LaB3O6 (monoclinic LaB3O6 type, I2/a setting) by measurement -> unit cell a = 7.965 Å, b = 8.161 Å, c = 6.499 Å
Fe5C2 (χ (Hägg carbide), monoclinic) by measurement -> unit cell a = 11.56 Å, b = 4.573 Å, c = 5.06 Å
EuCl2 (Fm-3m, CaF2 type, metastable precipitates in NaCl crystal) by measurement -> unit cell a = 6.969 Å
Ni9S8 (godlevskite) by measurement -> unit cell b = 11.263 Å, c = 9.457 Å